By experiment, one obtains for Bi (undoped, along a, 300 K) a resistivity of 110 μΩ cm.
By experiment, one obtains for Be (99.99 wt% pure, along c, 293 K) a resistivity of 4.31 μΩ cm.
Measurements on Al (film, thin-film busline, above bulk value) yield a resistivity of 4 μΩ cm.
Measurements on Rb (polycrystal, 150 K) yield a resistivity of 5.27 μΩ cm.
By experiment, one obtains for Ce5Si3 (293 K) a resistivity of 222 μΩ cm.
Measurements on CoNb3S6 (layered crystal, 298 K) yield a resistivity of 350 μΩ cm.
Measurements on Cu0.804Zn0.196 (0% cold work, from relative conductivity) yield a resistivity of 5.08 μΩ cm.
By experiment, one obtains for Yb (residual resistivity subtracted, 295 K) a resistivity of 26.4 μΩ cm.
Measurements on Au0.057Pd0.943 (400 K) yield a resistivity of 17.81 μΩ cm.
By experiment, one obtains for Al (polycrystal, 99.5% Al, electrical grade, 293 K) a resistivity of 2.78 μΩ cm.
Measurements on Pt (conductivity, 298 K) yield a resistivity of 10 μΩ cm.
By experiment, one obtains for TaSi2 (high-purity bulk) a resistivity of 35 μΩ cm.
Measurements on Ta (beta, 298 K) yield a resistivity of 180 μΩ cm.
By experiment, one obtains for Cr7C3 (zero porosity, 293 K) a resistivity of 109 μΩ cm.
Measurements on CoNi2S4 (Fd-3m, spinel, 298 K) yield a resistivity of 400 μΩ cm.
Measurements on Ti (293 K) yield a resistivity of 48.6 μΩ cm.
Measurements on Ni (Fm-3m, fcc, 295 K) yield a resistivity of 7.05 μΩ cm.
By experiment, one obtains for Ga (along b, 298 K) a resistivity of 7.5 μΩ cm.
Measurements on Pu (β, high-temperature phase, true measurement temperature unclear) yield a resistivity of 110.5 μΩ cm.
By experiment, one obtains for Cu0.1569Pd0.8431 (300 K) a resistivity of 29.73 μΩ cm.
By experiment, one obtains for Pt (99.999% pure, annealed, residual resistivity ratio 100, 300 K) a resistivity of 10.95 μΩ cm.
By experiment, one obtains for ZrC (NaCl type, 298 K) a resistivity of 63 μΩ cm.
Measurements on C (film, graphite, conductivity; from 12.5 um polyimide film heat-treated at 3000 C, in the basal plane) yield a resistivity of 41.667 μΩ cm.
Measurements on Cu (residual resistance ratio 200, 400 K) yield a resistivity of 2.3 μΩ cm.
By experiment, one obtains for Pd (Fm-3m, fcc, 273 K) a resistivity of 9.93 μΩ cm.
Measurements on Ta (bulk metal) yield a resistivity of 13.5 μΩ cm.
By experiment, one obtains for Pt (373 K) a resistivity of 13.6 μΩ cm.
Measurements on W (2800 K) yield a resistivity of 83 μΩ cm.
By experiment, one obtains for MoSi2 (film, metal on Si crystal reaction, annealed at ≤1000 C) a resistivity of 15 μΩ cm.
Measurements on TiN (Fm-3m, film, sodium chloride structure, sputtered film on glass microscope slide, lowest value obtained) yield a resistivity of 21.17 μΩ cm.
By experiment, one obtains for Cr (273 K) a resistivity of 12.7 μΩ cm.
By experiment, one obtains for W0.97Re0.03 (1273 K) a resistivity of 37.8 μΩ cm.